Measured properties

According to lab measurements, TiB2 has a heat capacity of 43.8 J/(mol K).

In the laboratory, Li2SiO3 (300 K) shows a heat capacity of 96.78 J/(mol K).

In the laboratory, Cu2O (291 K) shows a heat capacity of 61.38 J/(mol K).

According to lab measurements, Ti (298.15 K) has a heat capacity of 25.05 J/(mol K).

According to lab measurements, P (white, 298.15 K) has a heat capacity of 23.8 J/(mol K).

In the laboratory, VC (Fm-3m, B1) shows a heat capacity of 32.3 J/(mol K).

In the laboratory, Pb (273 K) shows a heat capacity of 26.1 J/(mol K).

According to lab measurements, NaOH (298.15 K) has a heat capacity of 59.53 J/(mol K).

According to lab measurements, NaClO4 (298 K) has a heat capacity of 111 J/(mol K).

According to lab measurements, PbO (red, 298 K) has a heat capacity of 46.02 J/(mol K).

According to lab measurements, KHF2 (tetragonal, 298 K) has a heat capacity of 76.82 J/(mol K).

According to lab measurements, Ag2O (macrocrystals, particle size about 0.02 mm, 298 K) has a heat capacity of 65.9 J/(mol K).

In the laboratory, AgF (Fm-3m, rock salt (B1), 298.15 K) shows a heat capacity of 51.9 J/(mol K).

According to lab measurements, W (300 K) has a heat capacity of 23.8 J/(mol K).

According to lab measurements, KClO4 (298 K) has a heat capacity of 110.2 J/(mol K).

According to lab measurements, MoS2 (molybdenite, 298 K) has a heat capacity of 63.55 J/(mol K).

According to lab measurements, As (gray, mean over range, 273 to 373 K) has a heat capacity of 25.8 J/(mol K).

According to lab measurements, Al2O3 (α, 298 K) has a heat capacity of 78.5 J/(mol K).

According to lab measurements, Zn (P63/mmc, hcp) has a heat capacity of 25.49 J/(mol K).

According to lab measurements, C (P63/mmc, graphite, 298 K) has a heat capacity of 8.52 J/(mol K).

According to lab measurements, Ag (given as Cv, 298 K) has a heat capacity of 24.8 J/(mol K).

In the laboratory, Li (300 K) shows a heat capacity of 24.64 J/(mol K).

In the laboratory, TiB2 (ceramic, hot pressed, 0.97 wt% C, 298.15 K) shows a heat capacity of 44.76 J/(mol K).

According to lab measurements, Al2O3 (300 K) has a heat capacity of 79.5 J/(mol K).

In the laboratory, NH4CN (298 K) shows a heat capacity of 133.9 J/(mol K).

According to lab measurements, C (Fd-3m, diamond, 298 K) has a heat capacity of 6.13 J/(mol K).

According to lab measurements, PbTe (298 K) has a heat capacity of 50.5 J/(mol K).

According to lab measurements, Al (approximate, 293 K) has a heat capacity of 24.2 J/(mol K).

According to lab measurements, InP (F-43m, zincblende) has a heat capacity of 47 J/(mol K).

According to lab measurements, KF has a heat capacity of 50.3 J/(mol K).

According to lab measurements, Fe2O3 (R-3c, hematite, 298 K) has a heat capacity of 103.85 J/(mol K).

In the laboratory, Zn shows a heat capacity of 25.73 J/(mol K).